Values from experiment

[lab-measured] GaAs (F-43m, zinc-blende): unit cell = a = 5.64 Å
[lab-measured] Ti4Pb (P63/mmc, Ni3Sn type): unit cell = a = 5.97 Å
[lab-measured] Sr0.98Ba0.02SnO3 (powder, orthorhombic): unit cell = a = 5.68 Å, b = 5.75 Å
[lab-measured] TbCl3(H2O)6 (298 K): unit cell = b = 6.51 Å
[lab-measured] KCuF3 (tetragonal perovskite, 298 K): unit cell = a = 4.14 Å, c = 3.93 Å
[lab-measured] MoSi2 (P6222, CrSi2 type (C40), high-temperature): unit cell = c = 6.53 Å
[lab-measured] InSCl (R-3m, CdCl2 type): unit cell = a = 3.73 Å, c = 17.78 Å
[lab-measured] LaPt2 (Fd-3m, C15): unit cell = a = 7.78 Å
[lab-measured] SiC (P63mc, ceramic, 6H): unit cell = a = 3.08 Å, c = 15.11 Å
[lab-measured] KFe(SO4)2(H2O)4 (goldichite): unit cell = a = 10.45 Å, b = 10.53 Å, c = 9.15 Å
[lab-measured] Ba4Cd3Nd2Se10 (orthorhombic): unit cell = a = 4.33 Å, b = 18.67 Å, c = 27.38 Å
[lab-measured] AlPO4 (P6/mcc, AFI (AlPO4-5), microporous zeolite-like framework): unit cell = a = 13.7 Å, c = 8.4 Å
[lab-measured] Cs2Nb4O11 (orthorhombic P2nn): unit cell = a = 10.48 Å, b = 28.9 Å, c = 7.46 Å
[lab-measured] BaZrSi3O9(H2O)3 (R32, komkovite): unit cell = a = 10.53 Å, c = 15.74 Å
[lab-measured] BN (P63/mmc, hexagonal (h-BN)): unit cell = a = 2.51 Å, c = 6.67 Å
[lab-measured] Zn2Dy8(SiO4)6O2 (P63/m): unit cell = a = 9.3 Å, c = 6.71 Å
[lab-measured] Ca7Mg(SiO4)4 (bredigite): unit cell = a = 10.91 Å, b = 18.34 Å, c = 6.74 Å
[lab-measured] MnNi0.8Cu0.2Si: unit cell = a = 5.87 Å, b = 3.62 Å, c = 6.9 Å
[lab-measured] Mg6Cu3Al7 (cubic bcc): unit cell = a = 12.09 Å
[lab-measured] LiAmF5 (I41/a, tetragonal): unit cell = a = 14.63 Å, c = 6.45 Å
[lab-measured] TiTe2 (P-3m1, CdI2 type): unit cell = a = 3.76 Å
[lab-measured] LiPbBiTeO6 (cubic): unit cell = a = 8.06 Å
[lab-measured] Ag2S (α, monoclinic): unit cell = c = 7.86 Å
[lab-measured] Cu2Sn3S7 (monoclinic): unit cell = c = 12.76 Å